formula	superconducting temperature (experimental) [K]
Ga	1.05
Ti50Hf25Nb25 (polycrystal, annealed 1100 C, quenched, 99.9% cold deformed)	6.9
Mo3Si	1.3
Cd	0.52
Sn (in 10 Oe field)	3.66
Nb0.821Ge0.179 (Pm-3n, film, A15, epitaxial on Nb3Ir, 17.9 at% Ge)	10.5
La1.8Sr0.2CuO4 (film, K2NiF4 type, Tc, epitaxial sputtered film on SrTiO3(100), annealed in air at 900 C, nominal target composition)	25
Hg2Ba2Y0.6Ca0.4Cu2O8 (approximate, about 40% Ca on Y site)	80
Tl	2.332
CuAl2	1
TlBa2(Ca0.87Tl0.13)Cu2O7	80
AuSb2 (C2)	0.58
Pb2Pd (C16)	2.95
Ho0.01La0.99	5.2
Bi2Sr2CuO6 (Bi-2201, approximate value)	7
YBa2Cu3O7 (orthorhombic Y-123, oxygen deficiency between 0 and 0.15)	90
HgBa2CuO4 (Hg-1201, with excess oxygen delta)	94
TmNi2B2C (approximate)	10.5
Ti0.78Nb0.20Sn0.02 (polycrystal, wire cold-worked from as-cast alloy)	6.6
CdMo6.6S8 (R-3, Chevrel)	3.5
ErRh1.1Sn3.6 (tetragonal phase II, upper transition of reentrant superconductor)	0.97
Ba0.84K0.16Fe2As2 (approximate, NMR in about 9 T)	20
Y2C3	13.9
CaC6 (first stage)	11.5